Reported measurements

formula	Frenkel pair formation energy (measured) [eV]
AgBr (Fm-3m, rock-salt, for Ag)	1.2
AgCl (for Ag, 433 to 653 K)	1.44
Cu (stage I stored energy release per interstitial-vacancy pair, electron-irradiated, for Cu)	4
CaF2 (Fm-3m, fluorite, anion Frenkel pair, well below Tc, for F)	2.7
Pt (for Pt)	5
SrF2 (anion Frenkel, for F)	2.5
AgBr (for Ag)	1.12
AgBr (Fm-3m, rocksalt, for Ag)	1.27
CdTe (singly charged vacancy and interstitial, for Cd, 973 to 1273 K)	1.04
BaF2 (Fm-3m, fluorite, anion Frenkel pair enthalpy, for F)	1.9
SrF2 (anion Frenkel pair, for F)	2.05
AgCl (Fm-3m, rocksalt, Debye-Hückel defect interactions included, for Ag)	1.55